CdSe (film, hexagonal, chemical bath deposited, after annealing) by measurement -> optical gap 1.7 eV
CdO (film, undoped, SILAR-grown) by measurement -> optical gap 2.2 eV
Cu1.75S (film, orthorhombic anilite, direct-gap extrapolation, thermally evaporated film, Tauc plot) by measurement -> optical gap 2.0 eV
TiO2 (I41/amd, film, anatase, optical transmission) by measurement -> optical gap 3.5 eV
TiO2 (I41/amd, film, anatase, sputtered at 1.54 mTorr O2, annealed 500 C, nanocrystalline, not fully dense, UV-Vis transmittance and reflectance) by measurement -> optical gap 3.3 eV
Ta2O5 (powder, commercial powder calcined at 550 C, UV-Vis diffuse reflectance) by measurement -> optical gap 3.5 eV
ZnO (film, direct, sputtered on glass, Tauc plot, 298 K) by measurement -> optical gap 3.5 eV
BiSBr (optical absorption) by measurement -> optical gap 2.0 eV
NiO (film, SILAR film, annealed at 300 C, 8 nm crystallites) by measurement -> optical gap 3.2 eV
CuYO2 (film, delafossite, direct, approximate) by measurement -> optical gap 3.5 eV
CdS (P63mc, wurtzite, direct, 300 K) by measurement -> optical gap 2.4 eV
InAs (polycrystal, approximate, 298 K) by measurement -> optical gap 0.3 eV